GaAs (F-43m, zincblende, surface alloying, for Se) by measurement -> diffusion prefactor D0 3000 cm²/s
NaCl (intrinsic range, for Rb) by measurement -> diffusion prefactor D0 28 cm²/s